BaZnCl4 (incongruent) | measured | melting point 470 °C
TbBr3 | measured | melting point 830 °C
NaCl (rock salt) | measured | melting point 804 °C
OsO4 (white) | measured | melting point 40 °C
UO2 (Fm-3m, fluorite) | measured | melting point 2878 °C
POF3 (at 785 Torr) | measured | melting point -39.1 °C
CdGd2Se4 (I-43d, Th3P4 type) | measured | melting point 1547 °C
NaCl (Fm-3m, rocksalt) | measured | melting point 801 °C
Bi4S3Te3 | measured | melting point 615 °C
Sb2S3 (Pnma, stibnite, approximate) | measured | melting point 550 °C
S (β (monoclinic)) | measured | melting point 119.2 °C
K3Al(SO4)3 | measured | melting point 654 °C
ThC2 (γ) | measured | melting point 2655 °C
NaEr(SO4)2 (incongruent) | measured | melting point 884 °C
AgInTe2 | measured | melting point 680 °C
Al (commercial metal) | measured | melting point 655 °C
Si2F6 | measured | melting point -18.8 °C
HfO2 (freezing point) | measured | melting point 2753 °C
Na2BeF4 | measured | melting point 575 °C
BN (P63/mmc, hexagonal (graphite type)) | measured | melting point 3000 °C
TiO2 (in 1 atm oxygen) | measured | melting point 1870 °C
Be | measured | melting point 1287 °C
Tc | measured | melting point 2130 °C
Ce2Te3 (I-43d, Th3P4 type, incongruent) | measured | melting point 1560 °C